{"formula": "GaAs (F-43m, zincblende)", "source": "measured", "hardness [kgf/mm²]": 580}
{"formula": "ZnTe (F-43m, zincblende)", "source": "measured", "hardness [kgf/mm²]": 82}